By experiment, one obtains for CeAl3(PO4)2(OH)6 (R-3m, florencite) a unit cell of a = 6.974 Å, c = 16.36 Å.
Measurements on PrSBr (α, CeSI type, orthorhombic) yield a unit cell of a = 7.08 Å, b = 13.73 Å, c = 6.9 Å.
Measurements on LiCl (Fm-3m, rock salt) yield a unit cell of a = 5.15 Å.
Measurements on Cr0.6Cu0.6S4Sn1.4 (Fd-3m, spinel) yield a unit cell of a = 10.236 Å.
Measurements on CrTe (P63/mmc, NiAs type) yield a unit cell of c = 6.15 Å.
Measurements on Mg2Cu (orthorhombic) yield a unit cell of a = 9.05 Å, b = 18.21 Å, c = 5.273 Å.
Measurements on Tl9Sn1Te6 (powder, tetragonal, 298 K) yield a unit cell of a = 8.793 Å, c = 13.005 Å.
By experiment, one obtains for NiZn (P4/mmm, β1, L1_0) a unit cell of a = 3.895 Å, c = 3.214 Å.